{"formula": "Co (approximate mid-value of reported values)", "source": "experimental", "work function [eV]": 5}
{"formula": "Fe (Fm-3m, fcc)", "source": "experimental", "work function [eV]": 4.21}
{"formula": "Mg", "source": "experimental", "work function [eV]": 3.78}
{"formula": "ZrC (film, electrophoretic coating on carburised Ta, heated to about 2000 K)", "source": "experimental", "work function [eV]": 3.62}
{"formula": "W (Richardson value with A = 60 A/cm2/K2)", "source": "experimental", "work function [eV]": 4.52}
{"formula": "WO3", "source": "experimental", "work function [eV]": 6.8}
{"formula": "Al (fcc)", "source": "experimental", "work function [eV]": 4.28}
{"formula": "Cr (mean of literature values)", "source": "experimental", "work function [eV]": 4.51}
{"formula": "Mn (zero-temperature intercept of linear fit in T)", "source": "experimental", "work function [eV]": 3.83}
{"formula": "Nb ((110) face, bcc)", "source": "experimental", "work function [eV]": 4.8}
{"formula": "Ni", "source": "experimental", "work function [eV]": 5.1}
{"formula": "Ca", "source": "experimental", "work function [eV]": 2.75}
{"formula": "TbB6 (Richardson work function)", "source": "experimental", "work function [eV]": 3.26}
{"formula": "Al (polycrystal, preferred literature value)", "source": "experimental", "work function [eV]": 4.2}
{"formula": "Mo (mean of several measurements)", "source": "experimental", "work function [eV]": 4.27}
{"formula": "Ag ((111) face)", "source": "experimental", "work function [eV]": 4.81}
{"formula": "Cu (Fm-3m, (001) face, fcc)", "source": "experimental", "work function [eV]": 4.59}
{"formula": "Ta (polycrystal, average over exposed faces, mean of several experiments)", "source": "experimental", "work function [eV]": 4.19}
{"formula": "Er", "source": "experimental", "work function [eV]": 3.1}
{"formula": "Pt (approximate value, surface cleanliness uncertain)", "source": "experimental", "work function [eV]": 6}
{"formula": "Fe", "source": "experimental", "work function [eV]": 4.23}
{"formula": "Ge (mean of literature values)", "source": "experimental", "work function [eV]": 4.62}
{"formula": "Ca (approximate)", "source": "experimental", "work function [eV]": 2.9}
{"formula": "W (clean tip, average over faces)", "source": "experimental", "work function [eV]": 4.5}